Researchers measured NdMg3 (Fm-3m, BiF3 type, upper of two transitions, second at 2.8 K) and found that its Néel temperature is 6.8 K.